Values from experiment

## Be5Pt
Experimental results
superconducting temperature: 2.3 K

## NdRh4B4 (P42/nmc, CeCo4B4 type)
Experimental results
superconducting temperature: 5.3 K

## Ti (film)
Experimental results
superconducting temperature: 1.3 K

## Tl2Ba2Ca2Cu3O10
Experimental results
superconducting temperature: 109 K

## Nb3Au (Pm-3n, film, A15, approximate, near-stoichiometric diffusion layers in wires)
Experimental results
superconducting temperature: 10 K

## YBa2Cu3O7 (film, zero resistance, post-annealed film on LaAlO3)
Experimental results
superconducting temperature: 90 K

## YBa2Cu3O6.93 (ceramic, as-synthesized, slow cooled in O2)
Experimental results
superconducting temperature: 90 K

## LaSe (Fm-3m, NaCl type)
Experimental results
superconducting temperature: 1 K